Laboratory data

Experiments find that CaAl2Si7O18(H2O)7 (Fmmm, at 589 nm, stellerite, least principal value) has a refractive index of 1.485.
Experiment gives KH2PO4 (at 404.656 nm, relative to air, along c, 298 K) a refractive index of 1.4793.
Experiment gives LiAlSi2O6 (at 589 nm, spodumene, greatest principal value) a refractive index of 1.67.
Experiments find that ZnSe (near band gap, long-wavelength side, 300 K) has a refractive index of 2.8.
Experiment gives Te (film, at 4000 nm, 298 K) a refractive index of 5.
Experiment gives Mn7(VO4)2(OH)8 (at 589 nm, middle principal value) a refractive index of 1.762.
Experiment gives PbSO4 (at 404.7 nm, anglesite, greatest principal value, 291 K) a refractive index of 1.9425.
Experiment gives K2La(NO3)5(H2O)2 (at 647.6 nm, greatest principal value) a refractive index of 1.5601.
Experiments find that RbRh(SO4)2(H2O)12 (at 589 nm) has a refractive index of 1.501.
Experiments find that SrAl4O7 (C2/c, approximate, 0.7% Nd-doped laser crystal) has a refractive index of 1.62.
Experiments find that B2O3 (amorphous, visible light, exact wavelength for index not clear) has a refractive index of 1.456.
Experiment gives KH2PO4 (at 1500 nm, in the basal plane) a refractive index of 1.482.
Experiments find that CsHgCl3 (at 589 nm, middle principal value) has a refractive index of 1.779.
Experiment gives As2S3 (amorphous, at 653.857 nm, 298 K) a refractive index of 2.5976.
Experiment gives ZnSO4(H2O)7 (at 656.3 nm, goslarite, greatest principal value) a refractive index of 1.4812.
Experiments find that KClO4 (Pnma, at 589 nm, orthorhombic, middle principal value) has a refractive index of 1.4737.
Experiments find that BiOF (P4/nmm, at 589 nm, zavaritskite) has a refractive index of 2.213.
Experiment gives Sr2SiO4 (at 589 nm, middle principal value) a refractive index of 1.732.
Experiments find that CsI (at 565 nm, Tl-doped) has a refractive index of 1.8.
Experiments find that Zn (P63/mmc, at 550 nm, hcp) has a refractive index of 1.19.
Experiments find that BaTiO3 (tetragonal perovskite, along c) has a refractive index of 2.424.
Experiment gives Na2S2O6(H2O)2 (at 589 nm, orthorhombic, middle principal value) a refractive index of 1.495.
Experiment gives ZnS (at 488 nm, cubic, 298 K) a refractive index of 2.4.
Experiments find that Ge (at 81633 nm) has a refractive index of 4.0052.